Measured properties

compound	linear thermal expansion coefficient (measured) [10⁻⁶/K]
Lu2(WO4)3 (orthorhombic, along b, 473 to 1073 K)	-2.9
BaZrO3 (mean, 298 to 1273 K)	8.5
AgCl (623 K)	52
UO2 (293 K)	9.4
MgO (ceramic, sintered, 273 to 1273 K)	14
BeO (polycrystal, 298 to 1273 K)	9
Pu (α, 293 K)	50
LiF	36
P (293 K)	125
Al (slope at 0 C from quadratic length fit, 273 K)	22
Ga2Te3 (300 K)	8.3
Fe2SiO4 (fayalite, along b)	9.5